CuFeS2 (chalcopyrite, approximate) was studied experimentally, and its density equals 4.2 g/cm³.
Cs2Ga3As5O18 (monoclinic, calculated from X-ray cell) was studied experimentally, and its density equals 4.4 g/cm³.
As measured, B3Cl3N3H3 (orthorhombic) is found to have a density of 1.6 g/cm³.
As measured, Ti (polycrystal, commercially pure 99.5 wt% Ti, annealed) is found to have a density of 4.5 g/cm³.